Reported measurements

- Ca2Mg5Si8O22(OH)2 (at 589 nm, tremolite, least principal value): refractive index (measured) 1.599
- Na4Al3Si9O24Cl (at 589 nm, marialite, along c, 298 K): refractive index (measured) 1.537
- Al (film, at 1500 nm, unannealed film, 89% dense, 295 K): refractive index (measured) 1.14
- SiO2 (amorphous, at 1529.5 nm, 293 K): refractive index (measured) 1.4443
- Mn3Al2(SiO4)3 (Ia-3d, at 589 nm, spessartine): refractive index (measured) 1.799
- CaCO3 (R-3c, at 643 nm, calcite, relative to air, along c): refractive index (measured) 1.4849
- AgInS2 (I-42d, chalcopyrite): refractive index (measured) 2.5
- Fe3Al2(SiO4)3 (at 589 nm, garnet): refractive index (measured) 1.83
- BaCO3 (at 589 nm, witherite, greatest principal value): refractive index (measured) 1.68
- Si3N4 (amorphous, film, LPCVD): refractive index (measured) 2.01
- SiO2 (amorphous, film, at 633 nm, ion-beam sputtered, as deposited, 712.1 nm thick, highest of nine deposition conditions): refractive index (measured) 1.49
- SiO2 (amorphous, film, at 550 nm, ion beam assisted deposition): refractive index (measured) 1.46
- ZnCl2 (at 589 nm): refractive index (measured) 1.681
- Ge (film, infrared, film index above bulk): refractive index (measured) 4.2
- Ge2Sb2.5Te5 (film, at 650 nm, crystallised state): refractive index (measured) 4.56
- PbTe: refractive index (measured) 5.64